- LaFe0.97Zr0.03O3 (Pnma, powder, orthorhombic perovskite, X-ray density, 298 K): density (lab-measured) 6.632 g/cm³
- (UO2(OH)2)8(Pb(OH)2)2 (fourmarierite): density (lab-measured) 6.05 g/cm³
- UB12 (Fm-3m, powder, UB12 type, X-ray density): density (lab-measured) 5.855 g/cm³
- ScS: density (lab-measured) 3.66 g/cm³
- Al2O3 (ceramic, alumina): density (lab-measured) 4 g/cm³
- Al2Si2O5(OH)4 (kaolinite): density (lab-measured) 2.609 g/cm³
- Ni2SiO4 (Pnma, olivine): density (lab-measured) 4.921 g/cm³
- HfSi2 (theoretical density): density (lab-measured) 8.03 g/cm³
- FeS (P-62c, troilite, 298 K): density (lab-measured) 4.74 g/cm³
- Al2O3 (ceramic): density (lab-measured) 3.89 g/cm³
- Sn (tetragonal, mineral, specific gravity): density (lab-measured) 7.3 g/cm³
- Fe2O3 (hematite, approximate specific gravity): density (lab-measured) 5.1 g/cm³
- SiC (synthetic abrasive): density (lab-measured) 3.2 g/cm³
- GdB6: density (lab-measured) 5.27 g/cm³
- WC (ceramic, hot-pressed): density (lab-measured) 15.6 g/cm³
- Ca2Al2SiO7 (gehlenite, 298 K): density (lab-measured) 3.038 g/cm³